Experimental results

When Nb (Im-3m, bcc, 293 K) is measured, the thermal conductivity is 52.7 W/(m K).

Researchers measured Sc (194 K) and found that its thermal conductivity is 18 W/(m K).

Researchers measured KH2PO4 (along c, 298 K) and found that its thermal conductivity is 1.2 W/(m K).

Researchers measured LiYF4 (scheelite) and found that its thermal conductivity is 6.3 W/(m K).

When Nb (superconducting state, typical, depends on purity, 0.4 K) is measured, the thermal conductivity is 0.5 W/(m K).

Researchers measured SiC (ceramic, technical ceramic, bulk density 3.10 g/cm3) and found that its thermal conductivity is 100 W/(m K).

Researchers measured Y3Al5O12 and found that its thermal conductivity is 9.8 W/(m K).

When Cu (173 K) is measured, the thermal conductivity is 420 W/(m K).

When Ca3Co4O9 (ceramic, oxygen excess delta, 800 K) is measured, the thermal conductivity is 1.25 W/(m K).

Researchers measured AgCl (325 K) and found that its thermal conductivity is 1.13 W/(m K).

When BeO (ceramic, 99.5% beryllia substrate) is measured, the thermal conductivity is 250 W/(m K).

When MnSi1.73 (p-type, 650 K) is measured, the thermal conductivity is 2.5 W/(m K).

When Pb0.5In0.5 (approximate, composition from weight percent, 77 K) is measured, the thermal conductivity is 9.1 W/(m K).

When Pt (very pure, 83 K) is measured, the thermal conductivity is 79.5 W/(m K).

When ZrSiO4 (I41/amd, ceramic, zircon, 0% porosity, 673 K) is measured, the thermal conductivity is 5.02 W/(m K).

Researchers measured ThS (573 K) and found that its thermal conductivity is 37.3 W/(m K).